Values from experiment

Experiments find that Cu (film, Cu layer in spin-valve multilayer) has an electron mean free path of 10 nm.